Reported measurements

Experiments find that NH4H2PO4 (298 K) has a density of 1.803 g/cm³.
Experiments find that KAlSi3O8 (P-1, microcline) has a density of 2.55 g/cm³.